Values from experiment

Q: What density has been measured for CaWO4 (I41/a, scheelite, specific gravity of mineral)?
A: 6 g/cm³.

Q: What density has been measured for Al2O3 (R-3c, corundum, synthetic ruby, specific gravity of matching liquid)?
A: 4 g/cm³.

Task: give the experimental result for Gd2Si2O7 (triclinic).
Answer: density 6 g/cm³

Task: give the experimental result for Na3Bi (X-ray density).
Answer: density 3.7 g/cm³

Q: What density has been measured for KAlSi3O8 (orthoclase, natural mineral)?
A: 2.6 g/cm³.

Task: give the experimental result for SrF2 (cubic, 300 K).
Answer: density 4.3 g/cm³

Q: What density has been measured for AlBr3 (298 K)?
A: 3.2 g/cm³.

Q: What density has been measured for NaAlSi3O8 (albite, mean value for mineral)?
A: 2.6 g/cm³.

Task: give the experimental result for Zn3(AsO3)2 (reinerite).
Answer: density 4.3 g/cm³

Q: What density has been measured for Cu(NO3)2(H2O)6 (given as specific gravity)?
A: 2.1 g/cm³.

Q: What density has been measured for TiB2 (theoretical (fully dense))?
A: 4.5 g/cm³.

Q: What density has been measured for CaTiO3 (perovskite, specific gravity)?
A: 4 g/cm³.

Q: What density has been measured for GaAs (solid at melting point, 1511 K)?
A: 5.2 g/cm³.

Q: What density has been measured for Al2(AsO4)(OH)3(H2O)3 (bulachite, calculated from lattice parameters)?
A: 2.5 g/cm³.

Task: give the experimental result for Na8RbGa3P6 (orthorhombic, 200 K).
Answer: density 2.6 g/cm³

Task: give the experimental result for Rh5Si3.
Answer: density 9.6 g/cm³

Task: give the experimental result for Cu2S (chalcocite, given as specific gravity).
Answer: density 5.7 g/cm³

Q: What density has been measured for Cu26Ta2Sn6S32 (cubic, calculated from X-ray lattice parameter)?
A: 4.8 g/cm³.

Q: What density has been measured for LiTaO3 (stoichiometric composition)?
A: 7.4 g/cm³.

Q: What density has been measured for Np (β, tetragonal)?
A: 19 g/cm³.

Task: give the experimental result for Zr (α (hcp), 293 K).
Answer: density 6.5 g/cm³

Task: give the experimental result for Se (299 K).
Answer: density 4.8 g/cm³

Task: give the experimental result for SiC (F-43m, film, β, CVD coating).
Answer: density 3.2 g/cm³

Task: give the experimental result for Gd2(MoO4)3.
Answer: density 4.6 g/cm³

Task: give the experimental result for Ag8GeS6 (theoretical density from lattice parameters).
Answer: density 6.3 g/cm³

Q: What density has been measured for HoAl2?
A: 6.1 g/cm³.

Task: give the experimental result for Th (given as specific gravity).
Answer: density 12 g/cm³

Q: What density has been measured for Al2O3 (fibre)?
A: 4 g/cm³.

Task: give the experimental result for Ca6Al2(SO4)3(OH)12(H2O)26 (P31c, ettringite, from X-ray cell).
Answer: density 1.8 g/cm³

Task: give the experimental result for B50N2 (P42/nnm, α-tetragonal boron type).
Answer: density 2.5 g/cm³

Task: give the experimental result for Mg2TiO4 (tetragonal).
Answer: density 3.5 g/cm³

Q: What density has been measured for K2BaAl4Si8O24 (hyalophane)?
A: 2.6 g/cm³.